| formula | density [g/cm³], experimental |
|---|---|
| NiPtF6 (R-3, powder, LiSbF6 type) | 6.3 |
| Ni (Fm-3m, cubic, calculated from X-ray lattice constants) | 8.9 |
| Au0.85Ni0.15 | 18 |
| KIO3 (P1, triclinic) | 3.9 |
| BaSiF6 (294 K) | 4.3 |
| PbSe (Fm-3m, rock-salt, 300 K) | 8.3 |
| NiAl2O4 (Fd-3m, spinel) | 4.5 |
| PbMoO4 (wulfenite, approximate, from specific gravity) | 6.8 |
| Na61Ca32K19(Al6Si6O24)14(SO4)26Cl2F6(H2O)2 (sacrofanite) | 2.4 |
| CaAl2Si2O8 (anorthite, triclinic) | 2.8 |
| MgMoO4(H2O)5 (P-1, triclinic, directly measured) | 2.3 |
| V2O5 | 3.4 |